Values from experiment

YbPdSn (Pnma, TiNiSi type, for Yb) | measured | effective paramagnetic moment 1.45 μB
CsCoF3 (for Co) | measured | effective paramagnetic moment 4.87 μB
ErMn12 (I4/mmm, ThMn12 type, from data above the Neel temperature; small Mn contribution included, for Er) | measured | effective paramagnetic moment 9.8 μB
GdNiAl (for Gd) | measured | effective paramagnetic moment 8.04 μB
Gd (hcp, for Gd) | measured | effective paramagnetic moment 7.98 μB
C6Eu (stage-1 graphite intercalation compound, for Eu, along c) | measured | effective paramagnetic moment 6.7 μB
Mn5Si3 (for Mn, 293 to 873 K) | measured | effective paramagnetic moment 3.9 μB
GdBa2Cu3O7 (paramagnetic normal state above Tc, for Gd) | measured | effective paramagnetic moment 7.77 μB
Fe(NH3)6Cl2 (for Fe) | measured | effective paramagnetic moment 5.45 μB
PrFe4Sb12 (Im-3, filled skutterudite, per Fe site, from high-temperature susceptibility, for Fe) | measured | effective paramagnetic moment 0.68 μB
Au0.924Fe0.076 (quenched, fit just above T0, enhanced by superparamagnetic clustering, for Fe) | measured | effective paramagnetic moment 7.1 μB
NiTiO3 (for Ni) | measured | effective paramagnetic moment 3.15 μB
Mn(NH4)2(SO4)2(H2O)6 (from Curie constant, for Mn) | measured | effective paramagnetic moment 5.87 μB
K2Ni(SO4)2(H2O)6 (for Ni, 90 K) | measured | effective paramagnetic moment 3.2 μB
GdB6 (for Gd, 80 to 300 K) | measured | effective paramagnetic moment 8.01 μB
CrCl3 (for Cr, 300 K) | measured | effective paramagnetic moment 3.9 μB
Ni(N2H4)2SO3 (for Ni) | measured | effective paramagnetic moment 3.2 μB
GdRh (for Gd) | measured | effective paramagnetic moment 7.95 μB
Co0.2Zn0.8Al2O4 (Fd-3m, spinel, for Co) | measured | effective paramagnetic moment 3.8 μB
GdSi2 (for Gd) | measured | effective paramagnetic moment 7.8 μB
Co2HfSn (Fm-3m, L2_1, for Co) | measured | effective paramagnetic moment 1.66 μB
Mn3.4Ge (P63/mmc, hexagonal Ni3Sn (D0_19) type, quenched from above about 900 K, for Mn) | measured | effective paramagnetic moment 2.89 μB
UIr2Si2 (P4/nmm, CaBe2Ge2 type, for U, along c) | measured | effective paramagnetic moment 1.03 μB
CePdSb (hexagonal, Curie-Weiss fit above 50 K, for Ce) | measured | effective paramagnetic moment 2.64 μB
BaCo2P2 (I4/mmm, ThCr2Si2 type, Curie-Weiss fit 200-300 K, for Co, along c) | measured | effective paramagnetic moment 1.81 μB
Li5PuO6 (for Pu, 4 to 300 K) | measured | effective paramagnetic moment 0.34 μB
Co2ZrSn (Fm-3m, L2_1, for Co) | measured | effective paramagnetic moment 1.51 μB
Rb2CoF4 (for Co, 298 K) | measured | effective paramagnetic moment 4.41 μB
Fe0.000842Cu0.999158 (Curie-Weiss fit at high temperature, for Fe) | measured | effective paramagnetic moment 3.3 μB
Sn0.9Mn0.1Te (Fm-3m, 1e+21 carriers per cm³, NaCl type, p-type, Sn-rich solid solution, for Mn) | measured | effective paramagnetic moment 5.52 μB
KCuF3 (tetragonal distorted perovskite, Weiss constant included, for Cu) | measured | effective paramagnetic moment 2.16 μB
HoNiSi3 (for Ho) | measured | effective paramagnetic moment 9.03 μB